MnV2O4 (spinel) by measurement -> saturation moment per atom 0.3 μB
MgRh0.5Fe1.5O4 (Fd-3m, polycrystal, spinel) by measurement -> saturation moment per atom 0.133 μB
Co2TiSn (Heusler) by measurement -> saturation moment per atom 0.49 μB
Zn0.934Co0.066O (film, epitaxial PLD film on (0001) sapphire) by measurement -> saturation moment per atom 0.023 μB
Tb (P63/mmc, hcp) by measurement -> saturation moment per atom 9.34 μB
La0.9Ba0.1Mn0.9Ti0.1O3 (printed per Mn atom, 4.2 K) by measurement -> saturation moment per atom 0.117 μB
NiFe1.5Al0.5O4 (Fd-3m, spinel, slowly cooled, 0 K) by measurement -> saturation moment per atom 0.0629 μB
Zn0.6Ge0.4Ni0.8Fe1.2O4 (spinel, 298 K) by measurement -> saturation moment per atom 0.144 μB